Reported measurements

Task: give the experimental result for W2Zr (Fd-3m, C15 Cu2Mg type).
Answer: unit cell a = 7.62 Å

Q: What unit cell has been measured for CdI2 (P63mc, C27)?
A: a = 4.25 Å, c = 13.7 Å.

Q: What unit cell has been measured for Cu2MnSn?
A: a = 6.17 Å.

Task: give the experimental result for HoCr3S6 (orthorhombic).
Answer: unit cell c = 10.51 Å